- Cu (lattice diffusion, for Cu): activation energy of diffusion (experimental) 197 kJ/mol
- Gd (polycrystal, β, for Gd, 1549 to 1581 K): activation energy of diffusion (experimental) 136.9 kJ/mol
- KCl (for Li, 770 to 1000 K): activation energy of diffusion (experimental) 142 kJ/mol
- MgFe2O4 (for O, 1408 to 1688 K): activation energy of diffusion (experimental) 328 kJ/mol
- KF (for K, 870 to 1100 K): activation energy of diffusion (experimental) 172 kJ/mol
- Ti (α, for Fe, in the basal plane, 877 to 1136 K): activation energy of diffusion (experimental) 112.3 kJ/mol
- Pt (fcc, for H): activation energy of diffusion (experimental) 24.7 kJ/mol
- Ti (β, low-temperature term of two-exponential fit, for Ta, 1300 to 1900 K): activation energy of diffusion (experimental) 151 kJ/mol